{"formula": "KBa2SnS4Br (orthorhombic)", "source": "experimental", "unit cell": "a = 12.512 Å, b = 9.828 Å, c = 8.814 Å"}